## CaF2 (420.6 K)
Experimental results
thermal conductivity: 0.059 W/(cm K)

## Zr (80 K)
Experimental results
thermal conductivity: 0.37 W/(cm K)

## Ni (70 K)
Experimental results
thermal conductivity: 2.2 W/(cm K)

## Ag (purity at least 99.9%, 7 K)
Experimental results
thermal conductivity: 193 W/(cm K)

## Y2O3 (ceramic, corrected to full density, 1853.2 K)
Experimental results
thermal conductivity: 0.028 W/(cm K)

## SiO2 (amorphous, fused silica, approximate)
Experimental results
thermal conductivity: 0.01 W/(cm K)

## BN (polycrystal, hexagonal, pyrolytic (CVD), highly oriented, along a, 235 K)
Experimental results
thermal conductivity: 2.5 W/(cm K)

## HfO2 (specimen density and purity not reported, 368.2 K)
Experimental results
thermal conductivity: 0.016 W/(cm K)

## Fe (purity at least 99.9%, 1000 K)
Experimental results
thermal conductivity: 0.33 W/(cm K)

## ZnSnAs2 (I-42d, chalcopyrite, ordered phase, 298 K)
Experimental results
thermal conductivity: 0.12 W/(cm K)

## Ta (3000 K)
Experimental results
thermal conductivity: 0.67 W/(cm K)

## SiO2 (amorphous, 573 K)
Experimental results
thermal conductivity: 0.016 W/(cm K)

## BN (polycrystal, hexagonal, pyrolytic BN, along c, 473 K)
Experimental results
thermal conductivity: 0.026 W/(cm K)

## MnSi1.73 (polycrystal, 343 K)
Experimental results
thermal conductivity: 0.075 W/(cm K)

## Ta (2000 K)
Experimental results
thermal conductivity: 0.63 W/(cm K)

## Mg (hexagonal)
Experimental results
thermal conductivity: 1.5 W/(cm K)